## EuErCuTe3 (Cmcm, KZrCuS3 type, Eu-Te1, shortest, for Eu-Te)
Experimental results
bond length: 3.3 Å

## CdO (Fm-3m, rocksalt, for Cd-O)
Experimental results
bond length: 2.4 Å

## AgGaS2 (I-42d, chalcopyrite, for Ga-S)
Experimental results
bond length: 2.3 Å

## HfAl2 (P63/mmc, C14, for Al-Al)
Experimental results
bond length: 2.6 Å

## K2Pb2Si2O7 (P-3, for Pb-O)
Experimental results
bond length: 2.2 Å

## Pd4S (P-421c, shorter of two Pd-S distances, for Pd-S)
Experimental results
bond length: 2.3 Å

## ThB4 (P4/mbm, ThB4 type, for Th-B)
Experimental results
bond length: 2.8 Å

## SbCl4N3 (average, dimer, for Sb-N)
Experimental results
bond length: 2.2 Å

## Li7MnN4 (P-43n, fluorite-derived, Mn(1) site, 4 neighbours, for Mn-N)
Experimental results
bond length: 1.9 Å

## Ba4Ti2Mn2O12 (R-3m, 12R, M1-O1, central octahedron of face-sharing trimer, mixed Mn/Ti site, for Mn-O)
Experimental results
bond length: 1.9 Å

## Cu(UO2)2(AsO4)2(H2O)8 (meta-zeunerite, shorter uranyl bond, for U-O)
Experimental results
bond length: 1.8 Å

## Bi (R-3m, rhombohedral A7, for Bi-Bi, 78 K)
Experimental results
bond length: 3.1 Å

## NaN3 (C2/m, α, for N-N)
Experimental results
bond length: 1.2 Å

## Ag2O (cuprite, for Ag-O)
Experimental results
bond length: 2 Å

## (NH4)2SnCl6 (for Sn-Cl)
Experimental results
bond length: 2.4 Å

## Sr (fcc, for Sr-Sr)
Experimental results
bond length: 4.3 Å